Reported measurements

composition	Poisson's ratio (experimental)
SiC (ceramic, ambient pressure)	0.162
V (Im-3m, bcc, 298 K)	0.37